Experimental results

compound & method & resistivity [μΩ cm] \\
\hline
Cu0.938Pd0.062 (90 wt% Cu, 300 K) & experiment & 7.08 \\
Os (P63/mmc, hcp, 298 K) & experiment & 9.66 \\